Measured properties

Pb0.25Sn0.72Mn0.03Te (only above critical hole concentration; essentially paramagnetic below it) by measurement -> magnetic order ferromagnetic
CeNi0.5Pt0.5 (Cmcm, CrB type) by measurement -> magnetic order ferromagnetic
K0.8Fe1.6Se2 (block order with iron vacancy order) by measurement -> magnetic order antiferromagnetic
KCrF3 (O'-orthorhombic perovskite, A-type order) by measurement -> magnetic order antiferromagnetic
Eu8Ga16Ge30 (Pm-3n, type-I clathrate) by measurement -> magnetic order ferromagnetic
FeS (layered hexagonal) by measurement -> magnetic order antiferromagnetic
Th6Mn23H23 by measurement -> magnetic order ferromagnetic
La0.8Sr0.2MnO3 (7 K) by measurement -> magnetic order ferromagnetic
CrF3 (rhombohedral) by measurement -> magnetic order antiferromagnetic
Sr2MnSbO6 (perovskite) by measurement -> magnetic order antiferromagnetic
FeCO3 (R-3c, spins along [111] axis) by measurement -> magnetic order antiferromagnetic
PrNi2Fe2B (as-cast, 1/4/1 phase as majority constituent) by measurement -> magnetic order ferromagnetic
Zn0.98V0.02O (from room-temperature hysteresis, very weak magnetisation, 298 K) by measurement -> magnetic order ferromagnetic
CsMnCl3(H2O)2 (two-axis, quasi-one-dimensional, sublattice magnetization along b) by measurement -> magnetic order antiferromagnetic
CeMgZn2 (polycrystal) by measurement -> magnetic order antiferromagnetic
Fe2(MoO4)3 (L-type, net moment near zero at lowest temperatures) by measurement -> magnetic order ferrimagnetic